{"formula": "Ni3Sn4 (Ni3Sn4 type, in Ni-P-Sn sample annealed at 200 °C)", "source": "lab-measured", "unit cell": "b = 4.06 Å"}
{"formula": "Sr5Al2Sb6 (orthorhombic)", "source": "lab-measured", "unit cell": "a = 12.124 Å, b = 10.341 Å, c = 13.409 Å"}
{"formula": "Ca3Si3O9 (wollastonite, triclinic C-1 cell)", "source": "lab-measured", "unit cell": "a = 10.104 Å, b = 11.054 Å, c = 7.305 Å"}
{"formula": "EuBa2NbO6 (Fm-3m)", "source": "lab-measured", "unit cell": "a = 8.46 Å"}